Measurements on Gd2Fe14B (16k2 site, for Fe, 298 K) yield a hyperfine field of 30 T.

By experiment, one obtains for Gd0.1La0.9Co5H3.2 (for Gd) a hyperfine field of 37 T.